Reported measurements

By experiment, one obtains for Fe3B7O13Br (trigonal boracite, site B, for Fe, 14.9 K) a hyperfine field of 95.6 kOe.
By experiment, one obtains for FeOOH (δ, tetrahedral site, for Fe, 77 K) a hyperfine field of 525 kOe.
Measurements on Mn0.95Fe0.05TiNdO5 (4f site, for Fe) yield a hyperfine field of 455 kOe.
Measurements on (NH4)2FeF5 (β, site 1 (80% of Fe), for Fe, 4.2 K) yield a hyperfine field of 396 kOe.
Measurements on NiFe0.5Cr1.5O4 (polycrystal, spinel, tetrahedral A site, average field, quenched, for Ni) yield a hyperfine field of 617 kOe.
Measurements on EuFeO3 (distorted perovskite, extrapolated to 0 K, for Fe, 0 K) yield a hyperfine field of 552 kOe.
Measurements on Fe3O4 (magnetite, bulk, for Fe, 298 K) yield a hyperfine field of 486 kOe.
Measurements on Fe74Cr6B20 (amorphous, mean of field distribution, for Fe, 297 K) yield a hyperfine field of 170 kOe.
Measurements on Y2.5Ca0.5Sb0.25Fe4.75O12 (Ia-3d, garnet, supertransferred field at Sb5+ site, for Sb) yield a hyperfine field of 290 kOe.
Measurements on Fe2Hf (Fd-3m, C15, 181Ta probe on Hf site, for Ta, 298 K) yield a hyperfine field of 130 kOe.
By experiment, one obtains for HoIr2 (for Ir, 4.2 K) a hyperfine field of 64 kOe.
Measurements on YFe2 (amorphous, average field at Fe sites, bulk-sputtered, for Fe, 5 K) yield a hyperfine field of 233 kOe.